{"formula": "BaFe2Se3", "source": "measured", "unit cell": "a = 11.88 Å, b = 5.45 Å, c = 9.16 Å"}
{"formula": "MnAs (P63/mmc, α, NiAs type)", "source": "measured", "unit cell": "a = 3.72 Å, c = 5.71 Å"}
{"formula": "Mg2BeAl2Si6O18 (powder, cordierite, 298 K)", "source": "measured", "unit cell": "a = 9.61 Å, c = 9.28 Å"}
{"formula": "W (Im-3m, bcc, average of several determinations, 298 K)", "source": "measured", "unit cell": "a = 3.17 Å"}